| formula | refractive index, measured |
|---|---|
| H2O (at 404.6 nm, ice, relative to vacuum, along c, 270 K) | 1.3198 |
| InAs0.6P0.4 (at 25000 nm) | 2.9 |